Task: give the experimental result for Mo (Richardson constant b).
Answer: work function 4.4035 eV

Task: give the experimental result for Ni.
Answer: work function 4.73 eV

Task: give the experimental result for W (A2).
Answer: work function 4.51 eV

Q: What work function has been measured for ZnO (film, 1e+21 carriers per cm³, highly n-type, Ga-doped, sputtered film cross-section, Ar-ion sputtered)?
A: 4.26 eV.

Q: What work function has been measured for Te (mean of literature values, surface cleanliness less certain)?
A: 4.73 eV.

Q: What work function has been measured for Os (P63/mmc, polycrystal, hcp)?
A: 5.3 eV.

Task: give the experimental result for C (film, graphene, bilayer graphene on 6H-SiC(0001), literature reference value).
Answer: work function 4.44 eV

Q: What work function has been measured for SnO2 (film, F-doped (FTO), degenerate n-type, typical value)?
A: 4.9 eV.

Task: give the experimental result for W ((611) face, bcc).
Answer: work function 4.3 eV

Task: give the experimental result for Au.
Answer: work function 5.15 eV

Q: What work function has been measured for Os (thermionic)?
A: 5.93 eV.

Q: What work function has been measured for W ((110) face, bcc)?
A: 5.27 eV.

Q: What work function has been measured for Pt (film, deposited at 77 K, annealed at 295 K)?
A: 5.63 eV.

Q: What work function has been measured for Nb (Im-3m, (110) face, bcc)?
A: 4.8 eV.

Task: give the experimental result for I (amorphous).
Answer: work function 6.8 eV

Task: give the experimental result for Pb (film, arc-deposited, laser-cleaned, at 1 MV/m field, not Schottky-corrected, 298 K).
Answer: work function 3.88 eV

Task: give the experimental result for Fe (polycrystal).
Answer: work function 4.55 eV

Q: What work function has been measured for Ir (Fm-3m, (110) face, fcc)?
A: 4.85 eV.

Task: give the experimental result for Lu2O3 (apparent, from Richardson plot).
Answer: work function 2.3 eV

Task: give the experimental result for TiO2 (film, solution-processed compact film on FTO).
Answer: work function 4.22 eV

Q: What work function has been measured for Si (approximate, depends on doping)?
A: 4.8 eV.

Task: give the experimental result for Ag (in vacuum).
Answer: work function 4.3 eV

Task: give the experimental result for Pt.
Answer: work function 5.55 eV

Q: What work function has been measured for C (monolayer, graphene, undoped, approximate)?
A: 4.5 eV.